## Bi (cast, 298 K)
Lab-measured results
density: 9.8 g/cm³

## Fe0.980S (P63/mmc, pyrrhotite, defect niccolite type, 301 K)
Lab-measured results
density: 4.8 g/cm³

## P (300 K)
Lab-measured results
density: 1.8 g/cm³

## SiO2 (amorphous, at 273 or 293 K)
Lab-measured results
density: 2.2 g/cm³

## CoCl2(H2O)2 (specific gravity 25/25 C, 298 K)
Lab-measured results
density: 2.5 g/cm³

## CaBr2 (298 K)
Lab-measured results
density: 3.4 g/cm³

## GdFeO3 (perovskite, from unit-cell volume)
Lab-measured results
density: 7.5 g/cm³

## RbLaGeS4 (orthorhombic, X-ray density)
Lab-measured results
density: 3.7 g/cm³